{"formula": "Zn0.98Fe0.02O (direct, UV-vis absorption)", "source": "measured", "optical gap [eV]": 3.21}
{"formula": "Ge15Sb5Te80 (amorphous, film, indirect transitions, nominal composition, thickness dependent, optical transmission)", "source": "measured", "optical gap [eV]": 0.68}
{"formula": "Cu2CdSnS4", "source": "measured", "optical gap [eV]": 1.37}
{"formula": "Si (indirect, extrapolated from absorption edge)", "source": "measured", "optical gap [eV]": 1.08}
{"formula": "KSr4B3O9 (Ama2, powder, diffuse reflectance, 298 K)", "source": "measured", "optical gap [eV]": 3.91}
{"formula": "ZnO (film, SILAR film annealed in air, UV absorption)", "source": "measured", "optical gap [eV]": 3.3}
{"formula": "In2O3 (film, direct allowed, 74.3 nm thick, annealed at 300 C, Tauc plot)", "source": "measured", "optical gap [eV]": 3.65}
{"formula": "LiNbO3 (approximate, absorption edge near 320 nm, undoped, unreduced, 298 K)", "source": "measured", "optical gap [eV]": 3.9}
{"formula": "MoSe2 (monolayer, direct, monolayer)", "source": "measured", "optical gap [eV]": 1.55}
{"formula": "ZnO (P63mc, film, wurtzite, sol-gel, solution 1, preheated 250 C, annealed 700 C, optical transmittance)", "source": "measured", "optical gap [eV]": 3.31}
{"formula": "AlN (light polarised E parallel to c, along c)", "source": "measured", "optical gap [eV]": 5.74}
{"formula": "La2NiO4 (charge-transfer gap, approximate)", "source": "measured", "optical gap [eV]": 4.0}
{"formula": "MoTe2 (bulk, indirect, 298 K)", "source": "measured", "optical gap [eV]": 1.0}
{"formula": "CdS (direct, literature value for bulk)", "source": "measured", "optical gap [eV]": 2.42}
{"formula": "CdS (P63mc, wurtzite)", "source": "measured", "optical gap [eV]": 2.41}
{"formula": "ZnO (P63mc, film, wurtzite, direct transition assumed, RF sputtered, optical transmission)", "source": "measured", "optical gap [eV]": 3.28}